Laboratory data

Experiments find that KCl has a shear modulus of 9.44 GPa.